- CdSe (maximum melting point, at 41 kPa): melting point (lab-measured) 1512 K
- Ba8Ge43 (Ia-3d, clathrate-I superstructure, incongruent, peritectic to Ge and melt): melting point (lab-measured) 1083 K
- TeO2 (tetragonal): melting point (lab-measured) 1004 K
- BaNa4(P3O9)2 (incongruent): melting point (lab-measured) 956 K
- SnTe (maximum melting point): melting point (lab-measured) 1080 K
- DyI2: melting point (lab-measured) 932.15 K
- BaB6: melting point (lab-measured) 2539 K
- Na5P3O10: melting point (lab-measured) 924.15 K